Measured properties

compound	elastic constant C11 (measured) [GPa]
ZnS (hexagonal, constant electric field)	120.4
MgO (293 K)	289
W (adiabatic, 298 K)	523
Cd (300 K)	115.2
KCr(SO4)2(H2O)12 (298 K)	23.7
InAs (300 K)	83.3
NiAl (Pm-3m, B2, 298 K)	212
TeO2 (tetragonal 422)	56
FeCr2O4 (Fd-3m, chromite, spinel, 298 K)	322
SiO2 (quartz, from sound velocity, X-cut)	87
TiO2 (P42/mnm, rutile)	266
H2O (hexagonal ice, 250 K)	14.1
Ta (Im-3m, bcc, 298 K)	266
Ni2SiO4 (Fd-3m, spinel, 298 K)	366
Mo (Im-3m, bcc, adiabatic, 300 K)	441
ZnS (P63mc, wurtzite, 298 K)	122
SrF2 (Fm-3m, fluorite, 300 K)	123.5
Zr (P63/mmc, alpha, hcp, adiabatic, 292.85 K)	143.5
MnO (Fm-3m, manganosite, 298 K)	227
Mg (adiabatic, 298 K)	59.43
CaSO4(H2O)2	78.6
Ni (bulk value)	241
Fe2SiO4 (700 K)	251
LiBr (Fm-3m, NaCl structure, adiabatic, extrapolated to 0 K, 0 K)	47.21